Experimental results

composition, source, extinction coefficient
"Nd (film, at 625 nm, evaporated)", experimental, 1.36
"CrSi2 (film, at 163.1 nm, polycrystalline film)", experimental, 1.3
Si (at 619.9 nm), experimental, 0.022
"Cs (film, at 253.6 nm)", experimental, 0.143
"Co (at 10600 nm, 298 K)", experimental, 31.3
Cu (at 1240 nm), experimental, 8.48
"V2O5 (film, at 1000 nm, sol-gel, sol synthesized at 55 °C, annealed 320 °C)", experimental, 0.014
Ni (at 578 nm), experimental, 3.51
"TiO2 (film, at 640 nm, ALD film, 60 nm thick, 428 K)", experimental, 0.000461
"Tl (film, at 190 nm)", experimental, 1.59
Ti (at 600 nm), experimental, 2.69
"PbTe (at 632 nm, 298 K)", experimental, 3
"Cr2O3 (film, at 700 nm)", experimental, 0.07
"As2Se3 (at 632 nm, along c)", experimental, 0.038
Cu (at 10000 nm), experimental, 59.29
"Fe2O3 (at 500 nm, α)", experimental, 0.95